Laboratory data

| composition | refractive index, lab-measured |
|---|---|
| Si (film, at 3000 nm) | 3.42 |
| CaAl2Si2O8 (at 589 nm, hexagonal, synthetic, along c) | 1.59 |
| Zn5AgInS7 (at 532 nm, along c, 298 K) | 2.5 |
| KAlSi3O8 (at 589 nm, orthoclase, single tabulated index) | 1.524 |